La3Ni4P4O2 is a metal (Eg = 0 eV).

Another example is LiLu(MoO4)2, with a band gap of 3.58 eV.